{"formula": "Cu (mean over 0-100 C, 273 to 373 K)", "source": "measured", "heat capacity [J/(mol K)]": 24.1}
{"formula": "NaNH2 (298 K)", "source": "measured", "heat capacity [J/(mol K)]": 66.15}
{"formula": "Al2O3 (α)", "source": "measured", "heat capacity [J/(mol K)]": 85.5}
{"formula": "TlBr (Pm-3m)", "source": "measured", "heat capacity [J/(mol K)]": 50.54}
{"formula": "ZrSiO4 (298 K)", "source": "measured", "heat capacity [J/(mol K)]": 98.7}
{"formula": "Cu (labelled as constant-volume specific heat, 300 K)", "source": "measured", "heat capacity [J/(mol K)]": 24.5}
{"formula": "V", "source": "measured", "heat capacity [J/(mol K)]": 25.64}
{"formula": "LiF", "source": "measured", "heat capacity [J/(mol K)]": 40.6}